In the laboratory, V (Im-3m, bcc, for O) shows an activation energy of diffusion of 1.2706 eV.

According to lab measurements, GaAs (high arsenic pressure, for S) has an activation energy of diffusion of 2.6 eV.